Values from experiment

Task: give the experimental result for Ti (polycrystal, β, high-activation-energy term of two-exponential fit, for Nb, 1273 to 1923 K).
Answer: activation energy of diffusion 70 kcal/mol

Task: give the experimental result for Pd0.95Cu0.05 (for T).
Answer: activation energy of diffusion 5.5 kcal/mol

Q: What activation energy of diffusion has been measured for Sn (for Co, 413 to 490 K)?
A: 22 kcal/mol.